Reported measurements

[experimental] YBa2Cu3O6 (charge-transfer gap, approximate, in the basal plane): optical gap = 1.7 eV